Na6Be6Si14O37 (at 589 nm, middle principal value) | measured | refractive index 1.533
TiO2 (median index) | measured | refractive index 2.71
Na12Mg7(SO4)13(H2O)15 (at 589 nm, loeweite, along c) | measured | refractive index 1.471
Be3Al2Si6O18 (P6/mcc, at 589 nm, beryl (emerald), natural emerald, Chivor, Colombia, in the basal plane) | measured | refractive index 1.577
CsAlSi2O6 (at 589 nm, pollucite) | measured | refractive index 1.517
Ca3(B(OH)4)4(OH)2 (at 589 nm, olshanskyite, least principal value) | measured | refractive index 1.557
Mg9B2O12(H2O)8 (at 589 nm, wightmanite, greatest principal value) | measured | refractive index 1.604
ZrO2 (film, at 632.8 nm, anodic oxide film grown on Zr, 298 K) | measured | refractive index 2.17
MgSiO3 (at 589 nm, monoclinic pyroxene, middle principal value) | measured | refractive index 1.652
Bi12TiO20 (at 632.8 nm) | measured | refractive index 2.56
LiNdP4O12 (C2/c, at 632.8 nm, approximate) | measured | refractive index 1.58
CdSe (at 3000 nm, in the basal plane) | measured | refractive index 2.455
CrSi2 (film, at 112.7 nm, polycrystalline film) | measured | refractive index 0.314
KCl (at 185 nm, sylvine) | measured | refractive index 1.827
InP (at 589 nm) | measured | refractive index 3.54
Mn3O4 (at 589 nm, hausmannite, in the basal plane) | measured | refractive index 2.45
H3BO3 (P-1, at 589 nm, sassolite, least principal value) | measured | refractive index 1.337
KHCO3 (at 589 nm) | measured | refractive index 1.482
LiTaO3 (along c) | measured | refractive index 2.18
CsH2AsO4 (at 1064 nm, along c, 293 K) | measured | refractive index 1.53
Pu2(SO4)3(H2O)5 (at 589 nm, greatest principal value) | measured | refractive index 1.639
TiN0.6C0.4 (at 400 nm) | measured | refractive index 1.19
HgS (at 671 nm, artificial vermilion, in the basal plane) | measured | refractive index 2.81
Ca(UO2)3(MoO4)3(OH)2(H2O)11 (at 589 nm, calcurmolite, middle principal value) | measured | refractive index 1.816